The conduction band of magnesium nitride lies 2.8 eV above its valence band.

MgAlB4 is a metal (E_g = 0 eV).